By experiment, one obtains for Cu2(OH)3Cl (Pnma, atacamite) a density of 3.8 g/cm³.
Measurements on Ba(ClO4)2(H2O)3 yield a density of 2.87 g/cm³.
By experiment, one obtains for (NH4)2SO4 (mascagnite) a density of 1.768 g/cm³.
Measurements on PbF2 (orthorhombic) yield a density of 8.37 g/cm³.
By experiment, one obtains for MgTiO3 (R-3, geikielite) a density of 3.85 g/cm³.
By experiment, one obtains for Ac (Fm-3m, fcc, 293 K) a density of 10.05 g/cm³.
Measurements on Na2CO3(H2O)10 yield a density of 1.5 g/cm³.
Measurements on NaClO3 (P213, FeSi type) yield a density of 2.49 g/cm³.
Measurements on TiSi (orthorhombic) yield a density of 4.34 g/cm³.
Measurements on Al2O3 (ceramic, corundum, substrate ceramic, approximate) yield a density of 3.96 g/cm³.
By experiment, one obtains for ZrC (Fm-3m, B1, directly measured density) a density of 6.46 g/cm³.
Measurements on CuErPbS3 (orthorhombic) yield a density of 6.9 g/cm³.